{"formula": "Ag2S (rhombic α, 298 K)", "source": "measured", "formation enthalpy [kcal/mol]": -7.6}
{"formula": "PCl5 (298 K)", "source": "measured", "formation enthalpy [kcal/mol]": -106.5}
{"formula": "Na2HPO3 (298 K)", "source": "measured", "formation enthalpy [kcal/mol]": -338}
{"formula": "ZrCl3 (298.15 K)", "source": "measured", "formation enthalpy [kcal/mol]": -179}
{"formula": "CoS0.89 (cubic, 298 K)", "source": "measured", "formation enthalpy [kcal/mol]": -22.6}
{"formula": "BP (298 K)", "source": "measured", "formation enthalpy [kcal/mol]": -27.6}
{"formula": "Ce2S3 (298 K)", "source": "measured", "formation enthalpy [kcal/mol]": -300}
{"formula": "NiCl2 (CdCl2 type, 298 K)", "source": "measured", "formation enthalpy [kcal/mol]": -75.5}
{"formula": "PbMoO4 (298 K)", "source": "measured", "formation enthalpy [kcal/mol]": -265.8}
{"formula": "ThOF2 (298 K)", "source": "measured", "formation enthalpy [kcal/mol]": -401}
{"formula": "NbCl5", "source": "measured", "formation enthalpy [kcal/mol]": -188}
{"formula": "NiCl2 (R-3m, CdCl2 type, 298 K)", "source": "measured", "formation enthalpy [kcal/mol]": -73}
{"formula": "FeS2 (Pa-3, pyrite, 298 K)", "source": "measured", "formation enthalpy [kcal/mol]": -38.62}
{"formula": "BaH2 (298 K)", "source": "measured", "formation enthalpy [kcal/mol]": -42.7}
{"formula": "CsI (Pm-3m, cesium chloride structure)", "source": "measured", "formation enthalpy [kcal/mol]": -80}
{"formula": "Li2S (298 K)", "source": "measured", "formation enthalpy [kcal/mol]": -106.9}
{"formula": "AlF3 (298 K)", "source": "measured", "formation enthalpy [kcal/mol]": -360.8}
{"formula": "K2S(H2O)2", "source": "measured", "formation enthalpy [kcal/mol]": -243.49}
{"formula": "LiI(H2O)2", "source": "measured", "formation enthalpy [kcal/mol]": -213.3}
{"formula": "NaNH2 (298 K)", "source": "measured", "formation enthalpy [kcal/mol]": -28.1}
{"formula": "RbF (298 K)", "source": "measured", "formation enthalpy [kcal/mol]": -131.8}
{"formula": "CaAl2Si6O16 (298 K)", "source": "measured", "formation enthalpy [kcal/mol]": -1828}
{"formula": "LuCl3 (298 K)", "source": "measured", "formation enthalpy [kcal/mol]": -227.8}
{"formula": "SO3 (α, 298 K)", "source": "measured", "formation enthalpy [kcal/mol]": -105.09}
{"formula": "UHg2", "source": "measured", "formation enthalpy [kcal/mol]": -3.9}
{"formula": "CaC2 (298 K)", "source": "measured", "formation enthalpy [kcal/mol]": -14.2}
{"formula": "Cr2O3(H2O) (298 K)", "source": "measured", "formation enthalpy [kcal/mol]": -358}
{"formula": "TlI (298 K)", "source": "measured", "formation enthalpy [kcal/mol]": -29.6}
{"formula": "Lu2O3 (298 K)", "source": "measured", "formation enthalpy [kcal/mol]": -449.8}
{"formula": "U3Si2 (298 K)", "source": "measured", "formation enthalpy [kcal/mol]": -40.7}
{"formula": "CdI2 (from solid iodine)", "source": "measured", "formation enthalpy [kcal/mol]": -48.83}
{"formula": "Zn(NH4)2(SO4)2(H2O)6", "source": "measured", "formation enthalpy [kcal/mol]": -954.5}